Measured properties

CdTe (F-43m, zincblende) by measurement -> static permittivity 9.6
BaTiO3 (at 1 MHz, 298 K) by measurement -> static permittivity 3000
Ag0.95Li0.05Nb0.95Ta0.05O3 (ceramic) by measurement -> static permittivity 252
NaNO2 (at 1 kHz, 298 K) by measurement -> static permittivity 8